Measured properties

formula & method & density [g/cm³] \\
\hline
K2PtCl4 (P4/mmm) & experiment & 3.3 \\
W2N (cubic, 298 K) & experiment & 17.8 \\
SiO2 (α) & experiment & 2.65 \\
Cu (native copper, specific gravity of mineral) & experiment & 8.9 \\